Values from experiment

ZrO2 (cubic) by measurement -> optical gap 5.8 eV
CdTe (film, cubic, CdCl2 treated (CCT), 50 ppm I in bath, optical absorption, 298 K) by measurement -> optical gap 1.49 eV
In2O3 (undoped) by measurement -> optical gap 3.75 eV
Bi2Te3 (approximate transmission edge) by measurement -> optical gap 0.13 eV
Nb2O5 by measurement -> optical gap 3.37 eV
Sb2Se3 (film, deposited at 500 C substrate temperature, transmission and reflection spectra) by measurement -> optical gap 1.16 eV
TiO2 (powder, anatase, unmodified parent photocatalyst powder) by measurement -> optical gap 3.22 eV
KBiO3(H2O)1.45 (direct transition fit, diffuse reflectance) by measurement -> optical gap 2.1 eV
Ga0.6In0.4P (film, continuous film 3-3.5 nm thick on GaP(111), made by In ion implantation and annealing, optical absorption edge extrapolation) by measurement -> optical gap 1.85 eV
GaN (film, as-grown 2 um epilayer on sapphire, sample RE48U, optical transmission) by measurement -> optical gap 3.39 eV
SnO2 (P42/mnm, rutile, direct transition, E parallel c, along c) by measurement -> optical gap 4.1 eV
Yb2O3 by measurement -> optical gap 5.2 eV
TiO2 (I41/amd, film, anatase, as-grown by MOCVD on glass) by measurement -> optical gap 3.5 eV
BaBi2O6 (diffuse reflectance) by measurement -> optical gap 2.6 eV
NaNO2 (approximate, optical absorption edge, 298 K) by measurement -> optical gap 3.14 eV
Ca3(VO4)2 (R3c, fundamental absorption boundary, optical absorption) by measurement -> optical gap 3.5 eV
CuIn3Se5 (film, ordered vacancy compound, optical transmission) by measurement -> optical gap 1.24 eV
TiO2 (amorphous, direct transitions) by measurement -> optical gap 3.8 eV
Bi4Ti2.95V0.05O12 (Aea2, powder, Aurivillius, VO2 impurity present, nominal composition, diffuse reflectance, 298 K) by measurement -> optical gap 3.0 eV
La2GeSe5 by measurement -> optical gap 1.7 eV
NaBiO3 (diffuse reflectance) by measurement -> optical gap 2.53 eV
TiO2 (I41/amd, film, anatase, sputtered, grown at 400 C) by measurement -> optical gap 3.2 eV
V2O5 (powder, shcherbinaite, diffuse reflectance) by measurement -> optical gap 2.3 eV
B (amorphous, film, indirect absorption onset, 0.37 um film, optical absorption, 298 K) by measurement -> optical gap 1.32 eV
Cr2O3 (film, direct-transition Tauc fit, crystalline CVD film annealed at 500 C, ellipsometry) by measurement -> optical gap 3.31 eV
Ga2O3 (β, light polarised E||a, quasi-direct, optical absorption edge, along a) by measurement -> optical gap 4.59 eV
InP (direct, optical absorption edge, 4 K) by measurement -> optical gap 1.42 eV
ZnBi2O6 (diffuse reflectance) by measurement -> optical gap 1.53 eV
Si0.70Ge0.30 (amorphous, film, hydrogenated amorphous alloy) by measurement -> optical gap 1.5 eV
GeTe (crystalline, approximate absorption edge, probably Burstein-shifted above the true gap) by measurement -> optical gap 0.8 eV
In2O3 (film, direct transition assumed, nanocrystalline film annealed in air) by measurement -> optical gap 3.7 eV
GaAs (fundamental absorption edge, 298 K) by measurement -> optical gap 1.35 eV